Experimental results

## K2Fe(SO4)2(H2O)6 (at 589 nm, monoclinic Tutton's salt)
Measured results
birefringence: 0.021

## LiB3O5 (Pna21)
Measured results
birefringence: 0.04

## SnO2 (P42/mnm, at 589 nm, cassiterite, natural mineral)
Measured results
birefringence: 0.1

## K2Mg(SO4)2(H2O)4 (at 589 nm, leonite)
Measured results
birefringence: 0.007